Experimental results

## Al2S3 (defect ZnS type, for Al-S)
Measured results
bond length: 2.233 Å

## KBO2 (6-coordinate K site, for K-O)
Measured results
bond length: 2.78 Å

## Pt (Fm-3m, fcc, for Pt-Pt)
Measured results
bond length: 2.78 Å

## P (black, A17, within layers, for P-P)
Measured results
bond length: 2.25 Å

## Tl (P63/mmc, A3 (hexagonal closest-packed), for Tl-Tl)
Measured results
bond length: 3.404 Å

## Bi0.67Cu3Ti4O12 (Im-3, powder, CaCu3Mn4O12 type, for Cu-O)
Measured results
bond length: 2.01 Å

## In2Mo6Te6 (P63/m, powder, Tl2Mo6Se6 type, within Mo3 triangle, for Mo-Mo)
Measured results
bond length: 2.64 Å

## Ru(NH3)4(SO2)Cl2 (for Ru-S)
Measured results
bond length: 2.072 Å

## V3O5 (P2/c, low-temperature monoclinic, V(21)-O(21), two bonds, for V-O, 298 K)
Measured results
bond length: 2.0392 Å

## CuBr (for Cu-Br)
Measured results
bond length: 2.46 Å

## HPF3SbF6(HF) (in HPF3+ ion, low temperature, for P-F)
Measured results
bond length: 1.49 Å

## Er2RhSi3 (hP24-Er2RhSi3 type, for Er-Rh)
Measured results
bond length: 2.992 Å

## CoCl2(H2O)6 (C2/m, for Co-Cl)
Measured results
bond length: 2.43 Å

## FeSnF6(H2O)6 (R-3, for Fe-O)
Measured results
bond length: 2.116 Å

## Co(NH3)4(H2O)2TlCl6 (Pa-3, N and O sites statistically mixed, not distinguished, for Co-N)
Measured results
bond length: 2 Å

## MnPt (ordered, for Mn-Mn)
Measured results
bond length: 2.831 Å

## NbPSe (Immm, powder, for Nb-P)
Measured results
bond length: 2.63 Å

## Fe3Al2Si3O12 (Ia-3d, garnet, octahedral Y site, for Al-O)
Measured results
bond length: 1.896 Å

## VOSO4(H2O)5 (short bond to the vanadyl oxide ligand, for V-O)
Measured results
bond length: 1.59 Å

## NaBH4 (for H-B)
Measured results
bond length: 1.25 Å

## MgO2 (Pa-3, pyrite, within the peroxide ion, for O-O)
Measured results
bond length: 1.5 Å

## BaSn(PO4)2 (C2/m, yavapaiite type, shortest of several distances, for Ba-O, 298 K)
Measured results
bond length: 2.796 Å

## YBa2Cu4O8 (Cmmm, Y-124, Cu2-O2 site pair, for Cu-O)
Measured results
bond length: 1.935 Å

## YPtAs (P63/mmc, hP12-YPtAs type, for Y-Pt)
Measured results
bond length: 2.997 Å